Experimental results

Measurements on CdTe (cubic) yield a standard entropy of 92 J/(mol K). By experiment, one obtains for ZnBr2(H2O)2 (Immm, 298 K) a standard entropy of 235 J/(mol K).